Cu2HgSnSe4 (I-42m, stannite, 300 K) by measurement -> unit cell a = 5.818 Å, c = 11.48 Å
TiC (film, C/Ti ratio 0.8-0.95) by measurement -> unit cell a = 4.329 Å
NbS2I2 (NbS2I2 type, triclinic) by measurement -> unit cell a = 6.8 Å, b = 7.23 Å, c = 6.77 Å
Th7S12 (P63/m, D8k) by measurement -> unit cell a = 11.04 Å, c = 3.98 Å
Sr(Cu0.33Sb0.67)O3 (tetragonal perovskite) by measurement -> unit cell a = 7.84 Å, c = 8.19 Å
Sc2Dy3S7 (monoclinic Y5S7 type) by measurement -> unit cell a = 12.36 Å, b = 3.73 Å, c = 11.3 Å
Zn4Al2(OH)12(CO3)(H2O)3 (R-3m, zaccagnaite-3R) by measurement -> unit cell a = 3.066 Å, c = 22.616 Å
CoSb (P63/mmc, NiAs type) by measurement -> unit cell c = 5.185 Å